[measured] AlN (P63mc, film, wurtzite): longitudinal speed of sound = 11050 m/s